FeCo (Pm-3m, B2, 298 K) | lab-measured | unit cell a = 2.85 Å
CdF2 | lab-measured | unit cell a = 5.39 Å
Fe3O4 (cubic) | lab-measured | unit cell a = 8.37 Å
Np (P4212, β, 555 K) | lab-measured | unit cell a = 4.883 Å, c = 3.389 Å
Pb2Zn(OH)4(SO4)(H2O) (cherokeeite) | lab-measured | unit cell a = 17.17 Å, b = 6.472 Å, c = 17.53 Å
Ce3.33Ga6S14 (melilite type) | lab-measured | unit cell a = 9.29 Å, c = 6.01 Å
TlFe2S3 (picotpaulite) | lab-measured | unit cell a = 9.083 Å, b = 10.753 Å, c = 5.411 Å
KAlSi3O8 (orthoclase) | lab-measured | unit cell a = 8.56 Å, b = 12.99 Å, c = 7.19 Å
CaNi5 (P6/mmm, D2d) | lab-measured | unit cell a = 4.95 Å, c = 3.94 Å
Ar (Fm-3m, cubic close packed, 40 K) | lab-measured | unit cell a = 5.345 Å
Al2O3 (θ, monoclinic) | lab-measured | unit cell a = 5.63 Å, c = 11.86 Å
In5Sn0.5S7 (monoclinic) | lab-measured | unit cell a = 9.047 Å, b = 17.013 Å, c = 3.873 Å
FeSnTa2O8 (ferrowodginite, natural mineral) | lab-measured | unit cell a = 9.415 Å, b = 11.442 Å, c = 5.103 Å
ZnS (α, hexagonal) | lab-measured | unit cell a = 3.814 Å, c = 6.257 Å
Ni2P2O7 (α, 293 K) | lab-measured | unit cell a = 13.075 Å, b = 8.265 Å, c = 8.931 Å
Mo2C (P63/mmc, β, Fe2N type) | lab-measured | unit cell a = 3.002 Å
USn3 (Pm-3m, AuCu3 type, given as U-U distance) | lab-measured | unit cell a = 4.63 Å
BaAl2B2O7 (R32) | lab-measured | unit cell a = 5.001 Å, c = 24.387 Å
NiFe2O4 (Fd-3m, trevorite, spinel, 298 K) | lab-measured | unit cell a = 8.339 Å
Nb0.755Sn0.245 (Pm-3n, A15, 10 K) | lab-measured | unit cell a = 5.281 Å
U3O8 (γ, probable hexagonal cell, made at high oxygen pressure) | lab-measured | unit cell a = 8.78 Å, c = 9.18 Å
PdAg2S (kravtsovite, orthorhombic) | lab-measured | unit cell a = 7.984 Å, b = 5.926 Å, c = 5.745 Å
PtV (B19) | lab-measured | unit cell a = 4.413 Å, b = 2.693 Å, c = 4.767 Å
ZnSnAs2 | lab-measured | unit cell a = 5.852 Å
Cu5Zn8 (I-43m, gamma-brass type (D8_2)) | lab-measured | unit cell a = 8.878 Å
Tm6Ni2.4Ga1.6 (I4/mcm, Y3Rh2 type) | lab-measured | unit cell a = 11.32 Å, c = 24.27 Å
RbFeF4 (phase IV, 300 K) | lab-measured | unit cell a = 7.62 Å, b = 7.647 Å, c = 6.273 Å
Ca0.49Mn0.50Mg0.01CO3 (kutnahorite, natural, disordered Ca-Mn distribution) | lab-measured | unit cell a = 4.873 Å, c = 16.349 Å
CuInSnSe4 (tetragonal) | lab-measured | unit cell c = 11.34 Å
Pd0.5Ag0.5 (298 K) | lab-measured | unit cell a = 3.978 Å
SmScO3 (orthorhombic) | lab-measured | unit cell a = 5.53 Å, b = 5.76 Å, c = 7.95 Å
PdP0.34 (cementite type) | lab-measured | unit cell a = 5.188 Å, b = 5.862 Å, c = 7.495 Å